When FeNi3 (both atomically ordered and disordered states) is measured, the magnetic order is ferromagnetic.
Researchers measured RbMnCl3 (P63/mmc, hexagonal, with weak ferromagnetism, 4.2 K) and found that its magnetic order is antiferromagnetic.
Researchers measured FeAl2O4 (Fd-3m) and found that its magnetic order is antiferromagnetic.
When La2Co14B is measured, the magnetic order is ferromagnetic.
Researchers measured Cr (incommensurate sinusoidal structure) and found that its magnetic order is antiferromagnetic.
When MnF2 (spins along tetragonal axis) is measured, the magnetic order is antiferromagnetic.
When Fe2O3 (R-3c, α (hematite, corundum type), below 260 K) is measured, the magnetic order is antiferromagnetic.
When MnWO4 (commensurate collinear AF1 ground state below 7.6 K) is measured, the magnetic order is antiferromagnetic.
Researchers measured La0.88MnO2.92 (monoclinic) and found that its magnetic order is ferromagnetic.
When UPtGa5 is measured, the magnetic order is antiferromagnetic.
When CeCu5Au is measured, the magnetic order is antiferromagnetic.
Researchers measured ErMo6S8 (R-3, Chevrel phase, rhombohedral) and found that its magnetic order is antiferromagnetic.
Researchers measured La0.5Ca0.5Mn0.9Cu0.1O3 (polycrystal, 20 K) and found that its magnetic order is antiferromagnetic.
Researchers measured CeSi1.83 (tetragonal) and found that its magnetic order is ferromagnetic.
Researchers measured MnNi0.82Fe0.18Ge (Pnma, polycrystal, TiNiSi type, annealed melt-spun ribbon, low temperature state) and found that its magnetic order is ferromagnetic.
Researchers measured UNiSi2 and found that its magnetic order is ferromagnetic.
When MnCl2(H2O)2 is measured, the magnetic order is antiferromagnetic.
Researchers measured UGe2 (orthorhombic) and found that its magnetic order is ferromagnetic.
Researchers measured RbFe(MoO4)2 (120 degree structure, incommensurate along c) and found that its magnetic order is antiferromagnetic.
Researchers measured MnCO3 (with weak ferromagnetism) and found that its magnetic order is antiferromagnetic.
When Pd3Fe (fcc) is measured, the magnetic order is ferromagnetic.
Researchers measured NiFe2O4 (trevorite) and found that its magnetic order is ferrimagnetic.
Researchers measured Fe0.5Mn0.5 (Fm-3m, γ (fcc)) and found that its magnetic order is antiferromagnetic.
Researchers measured CeMg3 (Fm-3m, BiF3 type) and found that its magnetic order is antiferromagnetic.
Researchers measured Nd3Ni13B2 and found that its magnetic order is ferromagnetic.
Researchers measured LaMnO3 (orthorhombic, A-type) and found that its magnetic order is antiferromagnetic.
When EuTe4 (film, epitaxial MBE film on Si(100), 5000 Oe in plane) is measured, the magnetic order is antiferromagnetic.
When FeCl2(H2O)4 is measured, the magnetic order is antiferromagnetic.
When Cu4O(SeO3)3 (monoclinic, likely helimagnetic, zero field) is measured, the magnetic order is antiferromagnetic.
When UPt3 (weak, very small moments, finite correlation length) is measured, the magnetic order is antiferromagnetic.
When UTl3 (Pm-3m, AuCu3 type) is measured, the magnetic order is antiferromagnetic.
Researchers measured Fe2O3 (α (haematite)) and found that its magnetic order is antiferromagnetic.